Laboratory data

Researchers measured Si (film, polycrystalline film (polysilicon)) and found that its density is 2.32 g/cm³.

When SiC (given as specific gravity) is measured, the density is 3.17 g/cm³.

When Tc (P63/mmc, hcp) is measured, the density is 11.48 g/cm³.

When AmCl2 (Pnma, PbCl2 type) is measured, the density is 6.78 g/cm³.

When Al2SiO5 (sillimanite, specific gravity) is measured, the density is 3.2 g/cm³.

Researchers measured CdPd(CN)6 (Fm-3m, cubic face-centered) and found that its density is 1.92 g/cm³.

When Fe2Fe(CN)6 (amorphous) is measured, the density is 1.6 g/cm³.

Researchers measured (NH4)3HP2O7 (P21/c) and found that its density is 1.73 g/cm³.

When PbCrO4 (Pnma, orthorhombic) is measured, the density is 6.21 g/cm³.

Researchers measured NaAl11O17 (P63/mmc, β-alumina, 298 K) and found that its density is 3.25 g/cm³.

When Yb (Im-3m, β, bcc, phase stable above 798 C) is measured, the density is 6.54 g/cm³.

When NaBr (Fm-3m) is measured, the density is 3.207 g/cm³.

Researchers measured SrRuO3 (Pnma, orthorhombic) and found that its density is 6.484 g/cm³.

When SnTe (rock salt, 300 K) is measured, the density is 6.4 g/cm³.

When Al (293 K) is measured, the density is 2.703 g/cm³.

When Na2SO4(H2O)10 (mirabilite) is measured, the density is 1.48 g/cm³.

When KH2AsO4 is measured, the density is 2.9 g/cm³.

Researchers measured SiO2 (amorphous, film, thermally grown oxide) and found that its density is 2.27 g/cm³.

When NiO is measured, the density is 6.87 g/cm³.

Researchers measured CaF2 (polycrystal, hot-pressed) and found that its density is 3.2 g/cm³.

Researchers measured Na2HPO4(H2O)12 (85 K) and found that its density is 1.5446 g/cm³.

When MgCO3(H2O)3 (nesquehonite) is measured, the density is 1.852 g/cm³.

Researchers measured Ag2CO3 and found that its density is 6.1 g/cm³.

When Gd2O3 (C2/m, monoclinic) is measured, the density is 8.298 g/cm³.